Experiments find that Fe79SnB20 (amorphous, most probable field of distribution, for Fe, 77 K) has a hyperfine field of 285 kOe.

Experiments find that FeOOH (α, for Fe, 300 K) has a hyperfine field of 364 kOe.

Experiments find that Ni3Fe (disordered by splat cooling, average field, for Fe) has a hyperfine field of 290.8 kOe.

Experiment gives La0.8Sr0.2Mn0.8Fe0.2O3 (powder, Fe3+ sextet, 26.5% abundance, for Fe, 15 K) a hyperfine field of 418 kOe.

Experiments find that Ho0.92In0.08 (approximate; antiparallel to 17.5 kOe applied field, for In) has a hyperfine field of 130 kOe.

Experiments find that PdEu (for Eu, 4.2 K) has a hyperfine field of 162 kOe.

Experiments find that Fe3B (Pnma, orthorhombic, Fe3C type, Fe I (8g) site, converted from NMR frequency, at 4.2 or 77 K, for Fe) has a hyperfine field of 254 kOe.

Experiment gives GdMn4Al8 (for Gd, 4.1 K) a hyperfine field of 102 kOe.

Experiment gives FeO(OH) (δ, second of two fields, for Fe, 80 K) a hyperfine field of 505 kOe.

Experiments find that Sm2Fe17N2.6 (9d site, for Fe, 85 K) has a hyperfine field of 395 kOe.

Experiment gives MnSn2 (for Sn, 83 K) a hyperfine field of 65 kOe.

Experiment gives FeTiO3 (R-3, ilmenite, Fe2+ site, for Fe, 5 K) a hyperfine field of 47 kOe.

Experiment gives Fe5PB2 (component with 68% relative intensity, for Fe) a hyperfine field of 149 kOe.

Experiment gives Fe2O3 (powder, maghemite, B (octahedral) site, for Fe, 80 K) a hyperfine field of 529 kOe.

Experiments find that FeOOH (high-pressure FeOOH, for Fe, 0 K) has a hyperfine field of 525 kOe.

Experiment gives Co2MnAl (Co site, low temperature, field is negative, for Co) a hyperfine field of 175.1 kOe.

Experiment gives Fe3(PO4)2(OH)2(H2O)6 (ferrostrunzite, Fe3+ at Fe(1) or Fe(2) site, component S1, most probable field, for Fe, 22 K) a hyperfine field of 446 kOe.

Experiment gives YFeO3 (for Fe, 293 K) a hyperfine field of 512 kOe.

Experiment gives Gd (dilute Eu impurity in Gd metal, negative sign, for Eu) a hyperfine field of 290 kOe.

Experiment gives Co (at 57Fe probe nuclei, for Fe, 298 K) a hyperfine field of 310 kOe.

Experiments find that Fe3O4 (magnetite, octahedral B site, in mixture with iron niobates, for Fe, 298 K) has a hyperfine field of 468.8 kOe.

Experiment gives Eu2PdSi3 (AlB2-type hexagonal, R2 (6h) site, saturation, for Eu) a hyperfine field of 262 kOe.

Experiment gives LaFeO3 (at dilute 119Sn dopant on Fe site with six Fe neighbours, Sn-doped sample, for Sn) a hyperfine field of 252 kOe.

Experiment gives Ni3Mn (Pm-3m, Cu3Au type, ordered, for Mn, 0 K) a hyperfine field of 334.5 kOe.